With a bandgap of 1.15 eV, zinc germanium arsenide (ZnGeAs₂) is a semiconductor. Another example is AgAsS₂, with a bandgap of 2.08 eV.